## U (orthorhombic, 298 K)
Experimental results
unit cell: a = 2.854 Å, b = 5.869 Å, c = 4.956 Å

## SiO2 (alpha-quartz)
Experimental results
unit cell: a = 4.9 Å, c = 5.39 Å

## Sm2(SO4)3(H2O)8 (monoclinic)
Experimental results
unit cell: a = 13.59 Å, b = 6.77 Å, c = 18.351 Å

## Cd0.2Fe1.8SnS4
Experimental results
unit cell: a = 10.39 Å

## Pr4B3O10F
Experimental results
unit cell: a = 6.628 Å, b = 8.825 Å, c = 8.941 Å

## CsTh2(PO4)3 (monoclinic)
Experimental results
unit cell: a = 17.73 Å, b = 6.88 Å, c = 8.17 Å

## PuOF (P4/nmm, PbFCl type)
Experimental results
unit cell: a = 4.05 Å, c = 5.72 Å

## AlFe24O6(PO4)17(OH)12(H2O)75 (cacoxenite, hexagonal)
Experimental results
unit cell: a = 27.559 Å

## Al2O3 (χ)
Experimental results
unit cell: a = 5.56 Å, c = 13.44 Å

## Yb(Ba0.8Sr0.2)2Cu4O8 (124)
Experimental results
unit cell: a = 3.805 Å, b = 3.855 Å, c = 27.072 Å

## GeTe (rhombohedral)
Experimental results
unit cell: a = 4.17 Å, c = 10.71 Å

## Sn2Ni3 (low-temperature, oP20)
Experimental results
unit cell: a = 7.11 Å, b = 5.211 Å, c = 8.23 Å

## KNiF3 (E2_1 (perovskite type))
Experimental results
unit cell: a = 4.013 Å

## TiTe2 (P-3m1, CdI2 type)
Experimental results
unit cell: a = 3.8 Å

## PbZrO3 (orthorhombic perovskite, pseudo-monoclinic perovskite subcell, a = b, not the orthorhombic cell, 293 K)
Experimental results
unit cell: a = 4.159 Å

## MnZn13 (ζ)
Experimental results
unit cell: a = 13.483 Å, b = 7.663 Å, c = 5.134 Å

## Ba10(CrO4)6(OH)2 (P63, apatite)
Experimental results
unit cell: a = 10.428 Å, c = 7.89 Å

## CoGe1.5Se1.5 (skutterudite)
Experimental results
unit cell: a = 8.308 Å

## LiYbS2 (rhombohedral)
Experimental results
unit cell: a = 3.842 Å, c = 18.54 Å

## KClO4 (F-43m, cubic, high-temperature phase above 299.5 C)
Experimental results
unit cell: a = 7.47 Å

## Cu9Al4 (γ2, complex cubic)
Experimental results
unit cell: a = 8.704 Å

## Dy6CoGe2S14 (hexagonal)
Experimental results
unit cell: a = 9.751 Å, c = 5.762 Å

## GaTe
Experimental results
unit cell: a = 17.404 Å, b = 10.456 Å, c = 4.077 Å

## Ag2In4Yb (Im-3, 1/1 approximant, Tsai-type)
Experimental results
unit cell: a = 15.362 Å